Task: give the experimental result for Al2O3 (700 K).
Answer: elastic constant C12 164.89 GPa

Task: give the experimental result for LiNbO3 (trigonal, 293 K).
Answer: elastic constant C12 56.8 GPa

Q: What elastic constant C12 has been measured for MgO(Al2O3)2.61 (Fd-3m, spinel)?
A: 154 GPa.

Q: What elastic constant C12 has been measured for Cd (hexagonal, 298 K)?
A: 39.8 GPa.

Q: What elastic constant C12 has been measured for Be (P63/mmc, hcp α, 99.1% pure, 473 K)?
A: 16.5 GPa.

Task: give the experimental result for (NH4)2BeF4 (290 K).
Answer: elastic constant C12 13.2 GPa

Task: give the experimental result for NaBr (Fm-3m, NaCl type, adiabatic, 298 K).
Answer: elastic constant C12 10.13 GPa

Task: give the experimental result for Si (798 K).
Answer: elastic constant C12 60.81 GPa

Q: What elastic constant C12 has been measured for Cd (P63/mmc, hcp, 293 K)?
A: 39.3 GPa.

Task: give the experimental result for CaF2 (194.5 K).
Answer: elastic constant C12 45.55 GPa

Task: give the experimental result for NaI (295 K).
Answer: elastic constant C12 8.8 GPa

Task: give the experimental result for KCl (295 K).
Answer: elastic constant C12 6.9 GPa

Q: What elastic constant C12 has been measured for Ca3Fe2Si3O12 (andradite, garnet, 96 mol% andradite, 298 K)?
A: 92 GPa.

Task: give the experimental result for LiF (cubic, 298 K).
Answer: elastic constant C12 42 GPa

Task: give the experimental result for NaBrO3 (298 K).
Answer: elastic constant C12 17.64 GPa

Q: What elastic constant C12 has been measured for Ge (73 K)?
A: 49.48 GPa.

Task: give the experimental result for Ag (Fm-3m, fcc, 300 K).
Answer: elastic constant C12 94 GPa

Q: What elastic constant C12 has been measured for Dy (P63/mmc, α, hcp, 300 K)?
A: 25.3 GPa.

Q: What elastic constant C12 has been measured for PbS (Fm-3m, galena, 298 K)?
A: 38 GPa.

Task: give the experimental result for GaP (298 K).
Answer: elastic constant C12 62.1 GPa

Q: What elastic constant C12 has been measured for Pb (300 K)?
A: 39 GPa.

Q: What elastic constant C12 has been measured for Ti0.44Al0.56 (Al-rich TiAl)?
A: 72 GPa.

Q: What elastic constant C12 has been measured for CoSi2 (film, 660 Å film on Si(100), fitted, 298 K)?
A: 138 GPa.

Task: give the experimental result for Nb (Im-3m, bcc).
Answer: elastic constant C12 139 GPa

Task: give the experimental result for RbAg4I5 (adiabatic, 298 K).
Answer: elastic constant C12 9.34 GPa

Q: What elastic constant C12 has been measured for LiTaO3 (constant electric field, 298 K)?
A: 44.1 GPa.

Task: give the experimental result for Al (cubic, 298 K).
Answer: elastic constant C12 63 GPa

Q: What elastic constant C12 has been measured for MgO?
A: 90 GPa.

Task: give the experimental result for KBr (adiabatic, 298 K).
Answer: elastic constant C12 5.6 GPa

Q: What elastic constant C12 has been measured for Cu (Fm-3m, fcc)?
A: 122.1 GPa.

Task: give the experimental result for PbMg0.2233Nb0.4467Ti0.33O3 (domain-engineered multidomain, (001) cut, macroscopic 4mm, 298 K).
Answer: elastic constant C12 103 GPa

Task: give the experimental result for FeO (cubic, nonstoichiometric wüstite, zero-pressure value of linear fit below 4.7 GPa).
Answer: elastic constant C12 121 GPa